Laboratory data

Task: give the experimental result for Tm (fit 60-300 K).
Answer: Curie-Weiss temperature 20 K